Reported measurements

| compound | standard entropy [J/(mol K)], lab-measured |
|---|---|
| HgSe (α, second-law evaluation, 298.15 K) | 94.4 |
| Cu2O (298 K) | 94.27 |
| BaUO4 (298 K) | 178.1 |
| SiO2 (P3121, α-quartz, 298 K) | 41.6 |
| HgS (F-43m, metacinnabar, 298.15 K) | 96.23 |
| HgI (tetragonal, 298 K) | 120.6 |
| Cr2O3 (hexagonal, 298 K) | 81.2 |
| Nd(OH)3 (hexagonal, 298 K) | 129.87 |
| Ca2Mg5Si8O22(OH)2 (C2/m, tremolite, 298 K) | 551.2 |
| CaI2 (298 K) | 142 |
| TeBr4 (298.15 K) | 243.5 |
| KOH (298 K) | 79.3 |
| Cu2Te (hexagonal, 298 K) | 134.7 |
| VO (298 K) | 39 |
| Fe2O3 (α, 298 K) | 87.4 |
| NbF5 (298 K) | 160.2 |
| NiCl2(H2O)2 (298 K) | 175.7 |
| MnTiO3 (298 K) | 105.9 |
| BeH2 (amorphous) | 25 |
| KAl3Si3O10(OH)2 (muscovite (ordered), 298 K) | 287.7 |
| Sb2S3 (298 K) | 182 |
| PtS2 (298 K) | 74.73 |
| HgS (black, 298 K) | 88.75 |
| C (diamond, 298 K) | 2.362 |